Laboratory data

composition	unit cell (experimental)
K0.3Ti3S4 (P63/m)	a = 9.505 Å, c = 3.414 Å